Values from experiment

## Mn (β, 300 K)
Measured results
linear thermal expansion coefficient: 25.6 10⁻⁶/K

## Cu (electrolytic tough pitch, 298 K)
Measured results
linear thermal expansion coefficient: 17 10⁻⁶/K